Experimental results

| formula | zone-centre TO phonon [cm⁻¹], experimental |
|---|---|
| SiC (F-43m, 3C, 3C inclusion in N-B co-doped 6H-SiC epilayer, 298 K) | 796 |
| GaAs (film, RF-sputtered film on GaAs (001), possibly poorly crystalline, 298 K) | 266 |
| CsBr (low temperature) | 78.5 |
| NaCl (Fm-3m, NaCl structure) | 164.7 |
| ZnO (P63mc, film, wurtzite, A1, nitrogen-doped sputtered film, approximate peak position, 298 K) | 377 |
| Si (c-Si reference wafer) | 520.7 |
| GaN (P63mc, wurtzite, A1) | 531.8 |
| ZnO (powder, wurtzite, A1, 298 K) | 381 |
| ZnO (P63mc, wurtzite, A1, 298 K) | 379 |
| InN (P63mc, wurtzite, E1, 300 K) | 475.8 |
| NaI (290 K) | 115.5 |
| CdS (A1 and E1 not separated, 80 K) | 232 |
| InAs (F-43m, zincblende, 4 K) | 218 |
| ZnS0.330Se0.670 (lower-frequency of two TO modes) | 211 |
| Si (bulk, zero pressure) | 520 |
| CdTe (300 K) | 140 |